Reported measurements

When Ca3MgSi2O8 (at 589 nm, merwinite, middle principal value) is measured, the refractive index is 1.711.
When NH4Al(SO4)2(H2O)12 (Pa-3, at 686 nm) is measured, the refractive index is 1.456.
When CsK2Sb (at 1064 nm) is measured, the refractive index is 3.19.
Researchers measured HgTe and found that its refractive index is 3.7.
When CaI2 (Eu-doped) is measured, the refractive index is 1.8.
When SnO2 (at 589 nm, cassiterite, mean over polarisations) is measured, the refractive index is 2.04.
When (NPCl2)3 (Pnma, at 589 nm, middle principal value, 298 K) is measured, the refractive index is 1.621.
When Fe8Si2O10(OH)8 (at 589 nm, cronstedtite, middle principal value) is measured, the refractive index is 1.8.
Researchers measured TmPO4 (at 589 nm, along c) and found that its refractive index is 1.849.
When Fe2(SO4)3(H2O)9 (at 589 nm, coquimbite, in the basal plane) is measured, the refractive index is 1.5455.
Researchers measured CsTi(SO4)2(H2O)12 (at 486.1 nm, alum) and found that its refractive index is 1.476.
Researchers measured Pb5Cl(AsO4)3 (at 589 nm, mimetite, in the basal plane) and found that its refractive index is 2.14.
Researchers measured ZnO (at 827 nm, at about 1.5 eV) and found that its refractive index is 2.02.
Researchers measured Al (at 700 nm, bulk metal) and found that its refractive index is 1.55.
Researchers measured Al2O3 (ceramic, hexagonal-rhombohedral, in the basal plane) and found that its refractive index is 1.768.
Researchers measured SrWO4 (at 589 nm, along c) and found that its refractive index is 1.8719.
Researchers measured SiO2 (amorphous, at 532 nm) and found that its refractive index is 1.461.
Researchers measured SrTiO3 (film, at 600 nm, 298 K) and found that its refractive index is 2.37.
When GaP (at 500 nm, 298 K) is measured, the refractive index is 3.65.
When ZnSe (at 20000 nm) is measured, the refractive index is 2.334.
Researchers measured Na2HPO4 (at 589 nm, greatest principal value) and found that its refractive index is 1.525.
Researchers measured PbF2 (film, evaporated film) and found that its refractive index is 1.8.
Researchers measured Pb3(CO3)2(OH)2 (powder, typical pigment, single average value) and found that its refractive index is 2.
Researchers measured CsI (at 44050 nm, 297 K) and found that its refractive index is 1.6635.